{"formula": "BeAl2O4 (chrysoberyl)", "source": "lab-measured", "unit cell": "a = 5.47 Å, b = 9.39 Å, c = 4.42 Å"}
{"formula": "Nb3B4 (Ta3B4 type)", "source": "lab-measured", "unit cell": "a = 3.312 Å, b = 14.11 Å, c = 3.143 Å"}
{"formula": "Cu1.70Cd0.05Te (hexagonal, third hexagonal phase, formed at 500 C)", "source": "lab-measured", "unit cell": "a = 8.378 Å, c = 10.923 Å"}
{"formula": "Y2O2Bi (I4/mmm, polycrystal, ThCr2Si2 type, nominal O content x = 2.0, excess interstitial O)", "source": "lab-measured", "unit cell": "a = 3.873 Å, c = 13.278 Å"}
{"formula": "Cs2NaCeBr6 (Fm-3m, cubic elpasolite (K2NaAlF6 type))", "source": "lab-measured", "unit cell": "a = 11.503 Å"}
{"formula": "CsCuCl3 (P6122, hexagonal)", "source": "lab-measured", "unit cell": "a = 7.2 Å, c = 18 Å"}
{"formula": "Mn2P (P-62m, Fe2P type, Mn-rich limit)", "source": "lab-measured", "unit cell": "a = 6.081 Å, c = 3.46 Å"}
{"formula": "SrCdBi2 (I4/mmm, SrZnBi2 type)", "source": "lab-measured", "unit cell": "a = 4.635 Å, c = 22.88 Å"}
{"formula": "Al6Cu17Yb6 (Fm-3m, τ6, Mn23Th6 type)", "source": "lab-measured", "unit cell": "a = 12.234 Å"}
{"formula": "Ca2SiO4 (β)", "source": "lab-measured", "unit cell": "a = 9.28 Å, b = 5.48 Å, c = 6.76 Å"}
{"formula": "YCrB4 (298 K)", "source": "lab-measured", "unit cell": "a = 5.94 Å"}
{"formula": "Ca10(VO4)6Cl2 (apatite)", "source": "lab-measured", "unit cell": "c = 6.77 Å"}
{"formula": "Fe2Si4O10(OH)2 (ferripyrophyllite)", "source": "lab-measured", "unit cell": "a = 5.26 Å, b = 9.1 Å, c = 19.1 Å"}
{"formula": "Cs2CuCl4(H2O)2 (tetragonal)", "source": "lab-measured", "unit cell": "a = 7.92 Å, c = 8.24 Å"}
{"formula": "Al2O3 (R-3c, corundum (α))", "source": "lab-measured", "unit cell": "a = 4.78 Å, c = 12.99 Å"}
{"formula": "K2Mn(SO4)2(H2O)4 (leonite type)", "source": "lab-measured", "unit cell": "c = 9.95 Å"}